Values from experiment

Measurements on CsCd13 (Fm-3c, NaZn13 type) yield a unit cell of a = 13.92 Å.
Measurements on PdTe2 (P-3m1, Cd(OH)2 (C6) type) yield a unit cell of c = 5.118 Å.
Measurements on Cu0.804Al0.196 (Fm-3m, fcc (A1), solid solution at solubility limit) yield a unit cell of a = 3.666 Å.
By experiment, one obtains for Rb8Ta6O19(H2O)14 (monoclinic) a unit cell of a = 10.313 Å, b = 15.907 Å, c = 11.504 Å.
Measurements on Y2C3 (I-43d, polycrystal, Pu2C3 type, 298 K) yield a unit cell of a = 8.198 Å.
By experiment, one obtains for Mn3V2Ge3O12 (Ia-3d, garnet) a unit cell of a = 12.125 Å.
By experiment, one obtains for Na4V2(PO4)3 (R-3c, NASICON, rhombohedral) a unit cell of a = 8.94 Å, c = 21.36 Å.
By experiment, one obtains for BaBi2B2O7 (powder, orthorhombic) a unit cell of a = 11.818 Å, b = 8.753 Å, c = 7.146 Å.
By experiment, one obtains for Gd2O3 (B-type monoclinic) a unit cell of a = 14.06 Å, b = 3.572 Å, c = 8.75 Å.
By experiment, one obtains for FeOOH (goethite) a unit cell of a = 4.59 Å, b = 9.94 Å, c = 3.02 Å.
Measurements on Na0.77CoO1.96 (O'3) yield a unit cell of a = 4.89 Å, b = 2.866 Å, c = 5.77 Å.
Measurements on Sc2O3 (monoclinic) yield a unit cell of a = 13.17 Å, b = 3.194 Å, c = 7.976 Å.